Measurements on Nb2AlC (along c) yield a linear thermal expansion coefficient of 6.8 10⁻⁶/K.
By experiment, one obtains for ZnS (P63mc, wurtzite, along a, 300 K) a linear thermal expansion coefficient of 6.7 10⁻⁶/K.
Measurements on Mg2SiO4 (forsterite, along c, 150 K) yield a linear thermal expansion coefficient of 5 10⁻⁶/K.
Measurements on SiO2 (amorphous, fused silica, at 273 or 293 K) yield a linear thermal expansion coefficient of 0.42 10⁻⁶/K.
Measurements on Fe2TiO5 (orthorhombic, along b, 293 to 1293 K) yield a linear thermal expansion coefficient of 10 10⁻⁶/K.
Measurements on Ag0.81In0.14Cd0.05 (fcc solid solution, nominal Ag-15%In-5%Cd, taken as weight percent, 300 to 773 K) yield a linear thermal expansion coefficient of 22 10⁻⁶/K.
By experiment, one obtains for Au (500 K) a linear thermal expansion coefficient of 15 10⁻⁶/K.
By experiment, one obtains for MgAl2O4 (Fd-3m, spinel) a linear thermal expansion coefficient of 8.8 10⁻⁶/K.
Measurements on Pb (600 K) yield a linear thermal expansion coefficient of 34 10⁻⁶/K.
By experiment, one obtains for TaC (cubic, 293 to 1073 K) a linear thermal expansion coefficient of 6.5 10⁻⁶/K.
By experiment, one obtains for Al2O3 (ceramic, typical matrix material value) a linear thermal expansion coefficient of 8 10⁻⁶/K.
Measurements on La0.6Sr0.4Co0.2Fe0.8O3 (perovskite, oxygen-deficient (3-delta)) yield a linear thermal expansion coefficient of 18 10⁻⁶/K.
By experiment, one obtains for RbI (293 K) a linear thermal expansion coefficient of 39 10⁻⁶/K.
Measurements on Cd (253 to 373 K) yield a linear thermal expansion coefficient of 29 10⁻⁶/K.
By experiment, one obtains for InSb (500 K) a linear thermal expansion coefficient of 6.1 10⁻⁶/K.
Measurements on SrCl2 (cast, smoothed values, 500 K) yield a linear thermal expansion coefficient of 28 10⁻⁶/K.
Measurements on SrTiO3 (Pm-3m, perovskite) yield a linear thermal expansion coefficient of 8.6 10⁻⁶/K.
Measurements on Dy (P63/mmc, powder, hcp, average over axes, from lattice constants, 48 to 190 K) yield a linear thermal expansion coefficient of 0.5 10⁻⁶/K.
Measurements on Al (overhead line conductor wire) yield a linear thermal expansion coefficient of 23 10⁻⁶/K.
By experiment, one obtains for Pt0.8Ir0.2 (273.15 to 373.15 K) a linear thermal expansion coefficient of 8.3 10⁻⁶/K.
By experiment, one obtains for Pb (Fm-3m, fcc, 283 to 373 K) a linear thermal expansion coefficient of 30 10⁻⁶/K.
By experiment, one obtains for VN a linear thermal expansion coefficient of 8 10⁻⁶/K.
By experiment, one obtains for Pt (film, out-of-plane, film under in-plane compressive stress on Si substrate, along [111]) a linear thermal expansion coefficient of 12 10⁻⁶/K.
Measurements on MoSi2 (ceramic, 298 to 373 K) yield a linear thermal expansion coefficient of 6.9 10⁻⁶/K.
Measurements on FeMnSiO4 (olivine, along b, 293 to 1273 K) yield a linear thermal expansion coefficient of 11 10⁻⁶/K.
By experiment, one obtains for Ti (99.0% Ti, 366 K) a linear thermal expansion coefficient of 8.6 10⁻⁶/K.
By experiment, one obtains for Ag (Fm-3m, fcc, 1133 K) a linear thermal expansion coefficient of 31 10⁻⁶/K.
By experiment, one obtains for LiCaAlF6 (along c) a linear thermal expansion coefficient of 3.6 10⁻⁶/K.
Measurements on Sc2SiO5 (ceramic, 298 to 1723 K) yield a linear thermal expansion coefficient of 6.7 10⁻⁶/K.
By experiment, one obtains for Y3Al5O12 (cubic) a linear thermal expansion coefficient of 6.9 10⁻⁶/K.
Measurements on La2CaB10O19 (along a) yield a linear thermal expansion coefficient of 8.6 10⁻⁶/K.
By experiment, one obtains for CaF2 (673 K) a linear thermal expansion coefficient of 28 10⁻⁶/K.